Experimental results

[experimental] SrFe12O19 (M-type hexaferrite, 0 K): saturation moment per atom = 0.644 μB
[experimental] MgFe2O4 (spinel, cation distribution Mg0.1Fe0.9[Mg0.9Fe1.1]O4, 0 K): saturation moment per atom = 0.157 μB
[experimental] Na2CoFeF7 (weberite type): saturation moment per atom = 0.109 μB
[experimental] Mg1.1Fe1.8Ti0.1O4 (Fd-3m, polycrystal, spinel, quenched from 900 C): saturation moment per atom = 0.249 μB